Experimental results

- Al2O3 (ceramic, Al23 grade): thermal conductivity (lab-measured) 0.35 W/(cm K)
- GaAs0.6P0.4 (300 K): thermal conductivity (lab-measured) 0.16 W/(cm K)
- MgO: thermal conductivity (lab-measured) 0.335 W/(cm K)
- Pt (99.999% pure, 300 K): thermal conductivity (lab-measured) 0.73 W/(cm K)
- Pt (high-purity specimen, 1000 K): thermal conductivity (lab-measured) 0.787 W/(cm K)
- Si (film, polycrystalline, n-doped CMOS gate layer, 21.4 ohm/sq, 300 K): thermal conductivity (lab-measured) 0.235 W/(cm K)
- Ne (solid, solid neon, approximate value, 20 K): thermal conductivity (lab-measured) 0.004 W/(cm K)
- Ag (at least 99.9% pure, 10 K): thermal conductivity (lab-measured) 168 W/(cm K)
- Zn (293 K): thermal conductivity (lab-measured) 1.11 W/(cm K)
- Zn (purity at least 99.9%, 6 K): thermal conductivity (lab-measured) 78 W/(cm K)
- Al (purity at least 99.9%, 3 K): thermal conductivity (lab-measured) 23.2 W/(cm K)
- Cu (at least 99.9% pure, 1000 K): thermal conductivity (lab-measured) 3.57 W/(cm K)